Measured properties

Ca2MgSi2O7 (at 589 nm, akermanite) was studied experimentally, and its birefringence equals 0.007.
SiC (at 589 nm, α (4H or 6H)) was studied experimentally, and its birefringence equals 0.043.
CaTiO3 (at 589 nm, perovskite) was studied experimentally, and its birefringence equals 0.017.
As measured, NaMg3Al6(BO3)3Si6O18(OH)4 (dravite) is found to have a birefringence of 0.018.
As measured, Rb2Zn(SeO4)2(H2O)6 (at 589 nm, monoclinic Tutton's salt) is found to have a birefringence of 0.0169.
Be3Al2Si6O18 (beryl, hydrothermal synthetic emerald, Cr-doped, contains water) was studied experimentally, and its birefringence equals 0.005.
As measured, CaAl2Si2O7(OH)2(H2O) (lawsonite, average value for the natural mineral) is found to have a birefringence of 0.02.
As measured, Ca2MgSi2O7 (åkermanite) is found to have a birefringence of 0.008.